Cu2S (orthorhombic, 298 K) | lab-measured | density 5.6 g/cm³
CoCl2 (given as relative density) | lab-measured | density 3.4 g/cm³
ZnS (sphalerite) | lab-measured | density 4.1 g/cm³
B (R-3m, beta-rhombohedral) | lab-measured | density 2.3 g/cm³
Fe3O4 (inverse spinel) | lab-measured | density 5.2 g/cm³
Sb (297.25 K) | lab-measured | density 6.7 g/cm³
Nb (theoretical (fully dense)) | lab-measured | density 8.6 g/cm³
H2O (ice, ice at its melting point) | lab-measured | density 0.92 g/cm³
K2Cd(CN)4 (298 K) | lab-measured | density 1.8 g/cm³
WB (I41/amd, α) | lab-measured | density 16 g/cm³
UB2 (hexagonal) | lab-measured | density 13 g/cm³
Fe2SiO4 (700 K) | lab-measured | density 4.3 g/cm³